Values from experiment

Experiment gives Ni2SiO4 (Fd-3m, spinel, high-pressure phase) a unit cell of a = 8.02 Å.
Experiment gives CeC2 (I4/mmm, α, tetragonal CaC2 type) a unit cell of a = 3.877 Å, c = 6.485 Å.
Experiment gives LaNi4.5Al0.5 (P6/mmm, CaCu5 type) a unit cell of a = 5.037 Å.
Experiment gives Na2Ta4O11 (hexagonal) a unit cell of a = 6.208 Å, c = 36.659 Å.
Experiments find that Th2N2Sb (I4/mmm, (Na,Bi)2O2Cl type) has a unit cell of a = 4.049 Å, c = 13.57 Å.
Experiment gives UB12 (cubic) a unit cell of a = 7.47 Å.
Experiment gives KAl3Si3O10(OH)2 (powder, muscovite, natural sample, 293 K) a unit cell of a = 5.197 Å, b = 9.021 Å, c = 20.055 Å.
Experiments find that MnCs2(PO3)4 has a unit cell of a = 11.546 Å, b = 13.249 Å, c = 7.976 Å.
Experiments find that Sm2Te3 (Sb2S3 type) has a unit cell of a = 12.06 Å, b = 4.34 Å, c = 11.86 Å.
Experiment gives Ce (hexagonal close-packed) a unit cell of a = 3.65 Å.
Experiments find that K2C2 (I41/acd) has a unit cell of a = 7.58 Å, c = 14.69 Å.
Experiments find that NaCl (rock salt, natural crystal, not corrected for refraction, 298 K) has a unit cell of a = 5.64 Å.
Experiments find that La1.85Sr0.15Cu0.965Ni0.035O4 (powder) has a unit cell of a = 3.784 Å, c = 13.213 Å.
Experiments find that ThB4 (P4/mbm) has a unit cell of a = 7.261 Å, c = 4.114 Å.
Experiments find that VO2 (P42/mnm, rutile, high-temperature form) has a unit cell of a = 4.556 Å, c = 2.86 Å.
Experiments find that EuB5.95C0.05 (Pm-3m, powder, CaB6 type) has a unit cell of a = 4.17 Å.